Laboratory data

composition, source, melting point [°C]
Be (β), experimental, 1289
SbI3, experimental, 170.3